| composition | unit cell, experimental |
|---|---|
| Nd2PdO4 (I4/mmm, powder) | a = 4.002 Å, c = 12.44 Å |
| Kr (Fm-3m, fcc, 4 K) | a = 5.644 Å |
| Mn4Si7 (P-4c2, 298 K) | c = 17.54 Å |
| UO3 (α, hexagonal, orthohexagonal cell axes) | a = 6.87 Å, b = 3.97 Å, c = 4.17 Å |
| Si5Al23P20O96 (P-31c, powder, SAPO-56 (AFX zeolite type), refined as Al24P24O96) | a = 13.762 Å, c = 19.949 Å |
| Ag2S (monoclinic) | a = 4.23 Å, b = 6.91 Å, c = 7.87 Å |
| Zr6B311 | a = 10.956 Å, c = 24.02 Å |
| CuGaSSe (chalcopyrite) | a = 5.478 Å, c = 10.718 Å |
| Tb2Ti2O7 (approximate, cubic cell) | a = 10.2 Å |
| (NH4)2Mn0.5Fe0.5F5 (superstructure cell, a and c doubled; space group uncertain) | a = 12.562 Å, b = 7.785 Å, c = 21.752 Å |
| B (γ-B28 orthorhombic) | a = 5.058 Å, b = 5.625 Å, c = 6.988 Å |
| K2ReH9 (hexagonal) | a = 9.607 Å, c = 5.508 Å |
| AlSb | a = 6.133 Å |
| CePtSi (I41md, LaPtSi type) | a = 4.202 Å, c = 14.484 Å |
| Nd (P63/mmc, hcp (A3), 293 K) | a = 3.657 Å |
| HfC0.06 (P63/mmc, alpha-Hf, hcp (A3), approximate carbon content, slow cooled, in equilibrium with HfC) | a = 3.202 Å, c = 5.1 Å |
| ZnSe (hexagonal) | a = 3.996 Å, c = 6.54 Å |
| ErMn2Ge2 (I4/mmm, powder, ThCr2Si2 type) | a = 3.973 Å, c = 10.798 Å |
| LiIO3 | c = 5.171 Å |
| Cr (Im-3m, bcc, 298 K) | a = 2.87 Å |
| BaThO3 (orthorhombically distorted perovskite) | a = 6.345 Å, b = 6.376 Å, c = 8.992 Å |
| FeOOH (P312, δ) | a = 2.95 Å, c = 4.53 Å |
| Fe8S2Be6Si6O24 (P-43n, danalite) | a = 8.213 Å |
| Ag2BaSnSe4 (orthorhombic) | c = 8.302 Å |